As measured, AgCuSe (eucairite, orthorhombic (pseudotetragonal), 298 K) is found to have a unit cell of a = 4.105 Å, b = 20.35 Å, c = 6.31 Å.
As measured, LaS1.44 is found to have a unit cell of a = 8.718 Å.
As measured, Zn3O(SO4)2 (formed by heating natural sphalerite in air, 858 K) is found to have a unit cell of a = 7.921 Å, b = 6.778 Å, c = 7.901 Å.
TiFe2 (P63/mmc, C14) was studied experimentally, and its unit cell equals a = 4.79 Å, c = 7.81 Å.
Na4Si4S10 (orthorhombic) was studied experimentally, and its unit cell equals a = 12.681 Å, b = 12.72 Å, c = 10.364 Å.
Rb2KPdF6 (I4/mmm, tetragonal distorted elpasolite) was studied experimentally, and its unit cell equals a = 6.18 Å, c = 9.23 Å.
As measured, Hg3AsSe4I (hexagonal) is found to have a unit cell of a = 7.69 Å, c = 9.968 Å.
As measured, AgNO2 (orthorhombic) is found to have a unit cell of a = 3.53 Å, b = 5.17 Å, c = 6.17 Å.
As measured, Ca3B2N4 (β, cubic) is found to have a unit cell of a = 7.347 Å.
SrSO4 (celestite) was studied experimentally, and its unit cell equals a = 6.867 Å, b = 8.354 Å, c = 5.346 Å.
As measured, CaGd2Mn2Ge3O12 (Ia-3d, powder, garnet) is found to have a unit cell of a = 12.555 Å.
As measured, Ni0.7Zn0.3Fe2O4 (Fd-3m, ceramic, spinel, spinel phase in composite sintered at 1220 C) is found to have a unit cell of a = 8.375 Å.
As measured, CaFe2O4 (orthorhombic) is found to have a unit cell of a = 9.23 Å, b = 10.7 Å, c = 3.02 Å.
As measured, YBa2Cu3O7 (orthorhombic 123) is found to have a unit cell of c = 11.63 Å.
As measured, NaCoO2 (powder, rhombohedral, ABCABC oxygen packing) is found to have a unit cell of a = 2.88 Å, c = 15.58 Å.
Na2Ca4Al10Si26O72(H2O)28 (stilbite, typical composition) was studied experimentally, and its unit cell equals a = 13.64 Å, b = 18.24 Å, c = 11.27 Å.
MoB2 (P6/mmm, AlB2 (C32) type, boron-deficient, near 70 at.% B) was studied experimentally, and its unit cell equals c = 3.1 Å.
HfSm2S5 (orthorhombic) was studied experimentally, and its unit cell equals a = 11.434 Å, b = 7.272 Å, c = 7.896 Å.
Pb3As4S9 (baumhauerite, monoclinic, cell with doubled a) was studied experimentally, and its unit cell equals a = 45.51 Å, b = 8.305 Å, c = 7.902 Å.
PrSi2 (I41/amd, ThSi2 type, high-temperature phase) was studied experimentally, and its unit cell equals a = 4.15 Å.
As measured, NaCl (cubic, 291 K) is found to have a unit cell of a = 5.638 Å.
GaLa (CrB type) was studied experimentally, and its unit cell equals a = 4.523 Å, b = 11.587 Å.
GdAuCu4 (F-43m, powder, AuBe5 type, annealed at 500 C, value read from a graph, 298 K) was studied experimentally, and its unit cell equals a = 7.138 Å.
As measured, XeF4 (monoclinic) is found to have a unit cell of c = 5.771 Å.